## Nb0.012Ni0.988 (polycrystal, for Ni, 1303 to 1503 K)
Experimental results
activation energy of diffusion: 254.6 kJ/mol

## Mo (for C, 1473 to 1873 K)
Experimental results
activation energy of diffusion: 171.7 kJ/mol

## W (first of two exponential terms, for W, 1705 to 3409 K)
Experimental results
activation energy of diffusion: 526 kJ/mol

## Cu (interdiffusion, dilute limit, for Ti, 973 to 1283 K)
Experimental results
activation energy of diffusion: 196 kJ/mol

## KCl (Fm-3m, sodium chloride, representative literature value, for Cl)
Experimental results
activation energy of diffusion: 230 kJ/mol

## TlCl (Cl vacancy mechanism, for Cl)
Experimental results
activation energy of diffusion: 70.6 kJ/mol

## Fe73Al27 (Im-3m, A2, for Co)
Experimental results
activation energy of diffusion: 291 kJ/mol

## Mo0.05Pd0.95 (chemical interdiffusion, for Mo, 1273 to 1873 K)
Experimental results
activation energy of diffusion: 282.6 kJ/mol